## TiN (film, fcc)
Lab-measured results
thermal conductivity: 0.29 W/(cm K)